Experiments find that TiSi2 (orthorhombic) has a unit cell of a = 3.62 Å, b = 13.76 Å, c = 3.6 Å.
Experiments find that Ba3PbBi6Se13 (monoclinic, 168 K) has a unit cell of a = 17.243 Å, b = 4.274 Å, c = 18.456 Å.
Experiments find that K3NaFeCl6 (R-3c, rinneite) has a unit cell of a = 11.9 Å, c = 13.91 Å.
Experiments find that AgBi2I7 (Fd-3m, film, cubic) has a unit cell of a = 12.223 Å.
Experiment gives NiFe2O4 (Fd-3m, spinel) a unit cell of a = 8.357 Å.
Experiment gives As8S9 (alacranite) a unit cell of a = 9.89 Å, b = 9.73 Å, c = 9.13 Å.
Experiment gives Pr (α, hexagonal, 298 K) a unit cell of a = 3.672 Å, c = 11.835 Å.
Experiment gives V5S8 a unit cell of a = 11.356 Å, b = 6.648 Å, c = 11.298 Å.
Experiments find that YGdTbDyHo (P63/mmc, hcp) has a unit cell of a = 3.63 Å, c = 5.66 Å.
Experiments find that Y(Si0.5W0.5)O4 (scheelite type) has a unit cell of a = 5 Å, c = 11.09 Å.
Experiments find that NaNbO3 (orthorhombic perovskite, Pbcm (P phase), 298 K) has a unit cell of a = 5.569 Å, b = 5.505 Å, c = 15.523 Å.
Experiment gives LaN (Fm-3m, rock salt) a unit cell of a = 5.275 Å.